Laboratory data

[measured] ZrO2 (Fm-3m, fluorite): melting point = 2963 K
[measured] ZnRb(PO3)3 (incongruent): melting point = 872 K
[measured] NH3 (solid): melting point = 195.3 K
[measured] NaAlH4 (approximate value): melting point = 453 K